Reported measurements

In the laboratory, PbTe (300 K) shows a thermal conductivity of 0.022 W/(cm K).
In the laboratory, BeO (ceramic, 98% pure, density 2.9 g/cm3, 293 K) shows a thermal conductivity of 2.1 W/(cm K).
According to lab measurements, AlSb (300 K) has a thermal conductivity of 0.62 W/(cm K).
According to lab measurements, Ge (298 K) has a thermal conductivity of 0.606 W/(cm K).
In the laboratory, Tl (P63/mmc, hcp, 273 K) shows a thermal conductivity of 0.502 W/(cm K).
According to lab measurements, Fe3O4 (magnetite, as-grown, vacancy concentration 2.6e20 cm-3, 198.6 K) has a thermal conductivity of 0.077 W/(cm K).
According to lab measurements, LaF3 (77.7 K) has a thermal conductivity of 0.0777 W/(cm K).
In the laboratory, Cd (at least 99.9% pure, 10 K) shows a thermal conductivity of 8.87 W/(cm K).
According to lab measurements, SiC (approximate) has a thermal conductivity of 4.9 W/(cm K).
In the laboratory, W (purity at least 99.9%, 8 K) shows a thermal conductivity of 85.3 W/(cm K).
According to lab measurements, Y3Al5O12 (Nd-doped, 4.2e19 per cm3, 298 K) has a thermal conductivity of 0.11 W/(cm K).
In the laboratory, C (diamond, type IIb, 200 K) shows a thermal conductivity of 22.6 W/(cm K).
In the laboratory, Cd (purity at least 99.9%, 80 K) shows a thermal conductivity of 1.06 W/(cm K).
According to lab measurements, KCr(SO4)2(H2O)12 (cooled slowly from 70 K to 20 K, 3.62 K) has a thermal conductivity of 0.28 W/(cm K).
According to lab measurements, SiC (F-43m, cubic (β), along perpendicular to (111), 473 K) has a thermal conductivity of 0.255 W/(cm K).
According to lab measurements, Sn (purity at least 99.9%, 3 K) has a thermal conductivity of 297 W/(cm K).
In the laboratory, Au (purity at least 99.9%, 100 K) shows a thermal conductivity of 3.45 W/(cm K).
In the laboratory, GaP (F-43m, zincblende, 90 K) shows a thermal conductivity of 5 W/(cm K).
In the laboratory, Ni (1100 K) shows a thermal conductivity of 0.739 W/(cm K).
According to lab measurements, Au (at least 99.9% pure, 1000 K) has a thermal conductivity of 2.78 W/(cm K).
In the laboratory, ZnO (P63mc, wurtzite, approximate value) shows a thermal conductivity of 0.54 W/(cm K).
In the laboratory, MnSi1.73 (polycrystal, 343 K) shows a thermal conductivity of 0.075 W/(cm K).
According to lab measurements, MgAl2O4 (spinel, natural ruby spinel, Cr and Fe impurities, 305.35 K) has a thermal conductivity of 0.233 W/(cm K).
In the laboratory, Si (diamond, 290 K) shows a thermal conductivity of 1.42 W/(cm K).
According to lab measurements, Dy (provisional value, along c, 273.2 K) has a thermal conductivity of 0.114 W/(cm K).
In the laboratory, MgF2 (at 273 or 293 K, along c) shows a thermal conductivity of 0.21 W/(cm K).
According to lab measurements, Mn (20 K) has a thermal conductivity of 0.0175 W/(cm K).
According to lab measurements, SnO2 (rutile, in the basal plane) has a thermal conductivity of 0.55 W/(cm K).
According to lab measurements, Mn1.41Fe1.59O4 (zero applied field; composition from metal analysis, along [-410], 24.5 K) has a thermal conductivity of 0.0265 W/(cm K).
In the laboratory, In0.84Ga0.16As (polycrystal, undoped or lightly doped, 298 K) shows a thermal conductivity of 0.095 W/(cm K).
In the laboratory, GaSb (298 K) shows a thermal conductivity of 0.39 W/(cm K).
In the laboratory, Pb (high-purity specimen, 500 K) shows a thermal conductivity of 0.328 W/(cm K).